{"formula": "Ni (polycrystal, commercially pure nickel, grade Ni200, 573 K)", "source": "experimental", "shear modulus [GPa]": 73.8}
{"formula": "Fe (Im-3m, bcc, along [100], 298 K)", "source": "experimental", "shear modulus [GPa]": 112}
{"formula": "BaSO4 (barite, T13, axes 1 and 3, along ac)", "source": "experimental", "shear modulus [GPa]": 28.7}
{"formula": "Y (298 K)", "source": "experimental", "shear modulus [GPa]": 25.6}
{"formula": "BeO (approximate)", "source": "experimental", "shear modulus [GPa]": 138}
{"formula": "NaBr (Fm-3m, rock salt, Hill average of single-crystal elastic constants, 295 K)", "source": "experimental", "shear modulus [GPa]": 11.57}
{"formula": "Nb (polycrystal, 293 K)", "source": "experimental", "shear modulus [GPa]": 37.52}
{"formula": "Sc (hcp, 298 K)", "source": "experimental", "shear modulus [GPa]": 31.8}